Experimental results

KSCN (393 to 448 K) by measurement -> activation energy of ionic conduction 2.1 eV